compound, source, density [g/cm³]
YbH2.58, experimental, 8.33
"Ca3Al2Si3O12 (Ia-3d, grossular)", experimental, 3.56